[experimental] CoSi2 (film, Co layer fully reacted at 700 C): resistivity = 16 μΩ cm
[experimental] Tl (hcp): resistivity = 18.1 μΩ cm
[experimental] Fe71.7Al28.3 (Alfenol, nominal composition from wt%): resistivity = 140 μΩ cm
[experimental] Mg (273 K): resistivity = 4.47 μΩ cm
[experimental] Fe0.105Ni0.895 (polycrystal, 273 K): resistivity = 11.4 μΩ cm
[experimental] Li (291 K): resistivity = 9.1 μΩ cm
[experimental] Re (773 K): resistivity = 52.6 μΩ cm
[experimental] Sm (polycrystal, 298 K): resistivity = 91 μΩ cm
[experimental] Au (residual resistivity subtracted, 150 K): resistivity = 1 μΩ cm
[experimental] PuP (Fm-3m, NaCl type, 298 K): resistivity = 752 μΩ cm
[experimental] Ni0.45Fe0.55 (film, electroplated): resistivity = 48 μΩ cm
[experimental] Na (listed as dc conductivity, 298 K): resistivity = 4.61 μΩ cm
[experimental] Mg (hcp, conductivity): resistivity = 4.17 μΩ cm
[experimental] Al0.9889Mg0.0111 (293 K): resistivity = 3.18 μΩ cm
[experimental] Cu0.8045Zn0.1955 (300 K): resistivity = 5.26 μΩ cm
[experimental] Fe (electrolytic iron, 293 K): resistivity = 10.1 μΩ cm
[experimental] Fe0.952Ni0.048 (400 K): resistivity = 26.8 μΩ cm
[experimental] Gd4Sb3 (anti D7_3): resistivity = 220 μΩ cm
[experimental] Ag (polycrystal, 500 K): resistivity = 2.87 μΩ cm
[experimental] Cu2GeTe3 (conductivity, metallic compound, 298 K): resistivity = 256.4 μΩ cm
[experimental] Pu (δ, 673 K): resistivity = 100.7 μΩ cm
[experimental] Cu (fcc, 293 K): resistivity = 1.71 μΩ cm
[experimental] YBa2Cu3O7 (as-grown flux-grown crystals, in the basal plane, 290 K): resistivity = 150 μΩ cm
[experimental] Co (293 K): resistivity = 6.4 μΩ cm
[experimental] Os (hexagonal): resistivity = 9.52 μΩ cm
[experimental] Fe0.362Co0.638 (65 wt% Co): resistivity = 8 μΩ cm
[experimental] Ni (99.87% pure, 773 K): resistivity = 36 μΩ cm
[experimental] Au (given as electrical conductivity): resistivity = 2.22 μΩ cm
[experimental] Cr (polycrystal, sintered at 1400 C in hydrogen, 6.95 g/cm3, 673 K): resistivity = 32 μΩ cm
[experimental] W (approximate value, 273 K): resistivity = 5 μΩ cm
[experimental] Ag0.8Pd0.2: resistivity = 10.1 μΩ cm
[experimental] Ag (electrical conductivity, interconnect wire): resistivity = 1.59 μΩ cm